Measured properties

- BaSr4Nb4O15 (ceramic, at 4.57 GHz): static permittivity (lab-measured) 45
- Ba0.2La4Ti3.2O12.6 (ceramic, at microwave frequencies): static permittivity (lab-measured) 42
- Ba4.0014Sr1.6986Sm8.2Ti18O54 (pseudo-tungsten-bronze, at microwave frequency): static permittivity (lab-measured) 85.3
- CaSO4(H2O)2 (gypsum, (010) cleavage plate, along b): static permittivity (lab-measured) 6.33
- BaTiO3 (tetragonal, free (constant stress), multidomain, [111] poled, domain size over 50 um, along [111]): static permittivity (lab-measured) 2114
- LiCl (300 K): static permittivity (lab-measured) 11.989
- CaMg(CO3)2 (dolomite, in the basal plane, 293 K): static permittivity (lab-measured) 8
- CaMg(CO3)2 (R-3, dolomite, at 100 MHz, along c, 293 K): static permittivity (lab-measured) 6.8